Values from experiment

Experiment gives Al0.46In0.54As (film, MOVPE, from self-consistent Schrodinger-Poisson analysis, with InP, Al0.46In0.54As's edge is higher, 4.5 K) a size of the valence band offset of 295 meV.

Experiment gives InP (film, with Ga0.47In0.53As, Ga0.47In0.53As's edge is higher) a size of the valence band offset of 350 meV.

Experiments find that HgTe (film, (100) face, strained HgTe on ZnTe substrate, with ZnTe) has a size of the valence band offset of 311 meV.

Experiment gives Si (film, tensile strained Si on relaxed Si0.8Ge0.2 buffer, with Si0.8Ge0.2, Si0.8Ge0.2's edge is higher) a size of the valence band offset of 160 meV.

Experiments find that InP (superlattices, zero field, with Ga0.47In0.53As, Ga0.47In0.53As's edge is higher) has a size of the valence band offset of 346 meV.

Experiment gives Cd0.88Zn0.12Te (with MgTe) a size of the valence band offset of 430 meV.